What is the gap of CuNbO3 (monoclinic)? It is approximately 2.0 eV.

What is the gap of copper zinc silicon selenide (Cu2ZnSiSe4)? It is approximately 2.2 eV.